Measured properties

compound, source, extinction coefficient
"H2O (at 152000 nm, ice, 263 K)", measured, 0.03
"Cu2O (film, at 632.8 nm, electrochemically grown oxide about 14 A thick on Cu, in pH 12 KOH; wavelength not reported, assumed)", measured, 0.1
Au (at 20000 nm), measured, 93
"Sb (at 650 nm, along c)", measured, 4.2131
"Se (at 633 nm, along c)", measured, 0.65
"Al (film, at 650 nm)", measured, 7.11
"VSi2 (P6222, at 399.9 nm, C40, along c)", measured, 2.468
InAs (at 666.6 nm), measured, 0.554
"CdS (at 225.4 nm, uniaxial (hexagonal) crystal, along c)", measured, 1.84
Sb (at 589 nm), measured, 4.51
"VSi2 (P6222, at 619.9 nm, C40, along c)", measured, 2.987
GaSb (at 488 nm), measured, 2.29
"Cu0.38Ni0.62 (at 589.3 nm, composition converted from 60 vol% Ni)", measured, 3.29
"LiNbO3 (at 1e+06 nm, along c)", measured, 0.0016
"Ni2Si (film, at 344.4 nm, polycrystalline film)", measured, 1.447
Ag (at 1000 nm), measured, 6.96